Reported measurements

ZnSe (P63mc, wurtzite) | experimental | density 5.282 g/cm³
ZnSb | experimental | density 6.383 g/cm³
CuTeO3(H2O)2 (P212121, teineite) | experimental | density 3.85 g/cm³
La (298 K) | experimental | density 6.19 g/cm³
Fe4(PO4)3(OH)3(H2O)12 (cacoxenite) | experimental | density 2.3 g/cm³
WC (ceramic, bulk density) | experimental | density 15.7 g/cm³
FeS2 (pyrite, average for natural mineral samples) | experimental | density 5 g/cm³
Pb2Sb2S5 (monoclinic) | experimental | density 5.78 g/cm³
CuFeS1.8 (powder, γ-chalcopyrite, tetragonal) | experimental | density 4.3 g/cm³
Sb (hexagonal, specific gravity of natural mineral) | experimental | density 6.7 g/cm³
As2O3 (crystalline) | experimental | density 4.15 g/cm³
WC (α, hexagonal, 293 K) | experimental | density 15.7 g/cm³
Na2SO4 (298 K) | experimental | density 2.66 g/cm³
Si (high resistivity) | experimental | density 2.33 g/cm³
FeSiO3 (Pbca, ferrosilite (orthorhombic pyroxene), 298 K) | experimental | density 4.002 g/cm³
FeAl2(PO4)2(OH)2(H2O)7 (vauxite) | experimental | density 2.39 g/cm³
BaCdGeS4 (orthorhombic, directly measured) | experimental | density 3.96 g/cm³
Sn (298 K) | experimental | density 7.17 g/cm³
ZnS (sphalerite) | experimental | density 4.08 g/cm³
Na2B4O7 (amorphous, described as glassy solid) | experimental | density 2.4 g/cm³
Cd (hcp) | experimental | density 8.7 g/cm³
NiSO4(H2O)7 (morenosite) | experimental | density 1.95 g/cm³
LiAl(PO4)(OH) (P-1, montebrasite, calculated from X-ray cell) | experimental | density 3 g/cm³
V7S8 (P3221, eliopoulosite, natural, about 6% Ni, Fe, Co, Mo for V) | experimental | density 4.545 g/cm³